Experimental results

Measurements on Re6Se8Cl2 (electronic gap, exfoliated multilayer flakes) yield a band gap of 1.58 eV.
Measurements on K3Sb (300 K) yield a band gap of 1.1 eV.
Measurements on InN (approximate, degenerate n-type, Urbach tails add uncertainty, photoluminescence) yield a band gap of 0.67 eV.
By experiment, one obtains for ZnS a band gap of 3.78 eV.